Values from experiment

In the laboratory, Co2SiO4 (700 K) shows an elastic constant C22 of 186.2 GPa.